Reported measurements

Pt60Ni15P25 (amorphous, 298 K) by measurement -> longitudinal speed of sound 3.965 km/s
SiO2 (quartz, along [-12-10]) by measurement -> longitudinal speed of sound 5.749 km/s